Experimental results

## H2S (I)
Measured results
heat of fusion: 2.377 kJ/mol

## IF5
Measured results
heat of fusion: 11.21 kJ/mol

## Ge
Measured results
heat of fusion: 36.94 kJ/mol

## Nb
Measured results
heat of fusion: 30.5 kJ/mol

## NaCl
Measured results
heat of fusion: 28.5 kJ/mol

## CuFeO2 (β)
Measured results
heat of fusion: 64.4 kJ/mol

## Au
Measured results
heat of fusion: 12.7 kJ/mol

## Cl2 (solid)
Measured results
heat of fusion: 6.444 kJ/mol

## H2S
Measured results
heat of fusion: 2.4 kJ/mol

## P (red)
Measured results
heat of fusion: 18.83 kJ/mol

## CuCl2
Measured results
heat of fusion: 15 kJ/mol

## Fe0.95O (Fm-3m, NaCl type)
Measured results
heat of fusion: 31 kJ/mol

## Nb
Measured results
heat of fusion: 27.56 kJ/mol

## SeOCl2
Measured results
heat of fusion: 4.224 kJ/mol

## Cu
Measured results
heat of fusion: 13.38 kJ/mol

## La (bcc)
Measured results
heat of fusion: 6.2 kJ/mol

## LiCl (cubic)
Measured results
heat of fusion: 19.54 kJ/mol

## PbSO4
Measured results
heat of fusion: 40 kJ/mol

## TlBr
Measured results
heat of fusion: 17.2 kJ/mol

## Na2CrO4
Measured results
heat of fusion: 24.3 kJ/mol

## InCl3
Measured results
heat of fusion: 27 kJ/mol

## CO (solid I)
Measured results
heat of fusion: 0.837 kJ/mol

## CaF2 (cubic)
Measured results
heat of fusion: 31.2 kJ/mol

## Na2CrO4
Measured results
heat of fusion: 24.69 kJ/mol

## SmF3
Measured results
heat of fusion: 52.4 kJ/mol

## SnBr4
Measured results
heat of fusion: 12.2 kJ/mol

## TaCl5
Measured results
heat of fusion: 36.8 kJ/mol

## CsF
Measured results
heat of fusion: 21.72 kJ/mol

## S (monoclinic)
Measured results
heat of fusion: 1.727 kJ/mol

## KBO2
Measured results
heat of fusion: 31.4 kJ/mol

## Al2O3 (R-3c, α, approximate, quoted at 25 C)
Measured results
heat of fusion: 109 kJ/mol

## Na2SO4
Measured results
heat of fusion: 24.06 kJ/mol